Measured properties

[experimental] V3Ge (zero-disorder value): superconducting temperature = 6.5 K
[experimental] Bi2Sr2Ca2Cu3O10 (nominal oxygen): superconducting temperature = 110 K
[experimental] V5Nb35Mo35Ir10Pt15 (Pm-3n, A15): superconducting temperature = 5.2 K
[experimental] Nb3As (P42/n, Ti3P type): superconducting temperature = 0.3 K
[experimental] Co4Sc5Si10 (Sc5Co4Si10 type): superconducting temperature = 5 K
[experimental] Ir4Lu5Si10 (tP38 (Co4Sc5Si10)): superconducting temperature = 3.9 K
[experimental] HoMo6S8 (polycrystal, upper transition, reentrant below 0.65 K): superconducting temperature = 1.8 K
[experimental] ErRh4B4 (primitive tetragonal): superconducting temperature = 8.7 K
[experimental] YRuB2 (LuRuB2 type): superconducting temperature = 7.8 K
[experimental] Ca12Al14O32 (film, 1.6e+21 carriers per cm³, C12A7 electride): superconducting temperature = 0.16 K
[experimental] W2B (I4/mcm, θ-CuAl2 type): superconducting temperature = 3.2 K
[experimental] Ir: superconducting temperature = 0.11 K